composition, source, unit cell
"BaNiO3 (powder, hexagonal BaNiO3 type, hexagonal indexing of powder pattern uncertain)", measured, c = 4.83 Å
"ThC (Fm-3m, B1)", measured, a = 5.32 Å
HfS2, measured, "a = 3.63 Å, c = 5.86 Å"
Cu2ZnSiTe4 (tetragonal), measured, c = 11.8 Å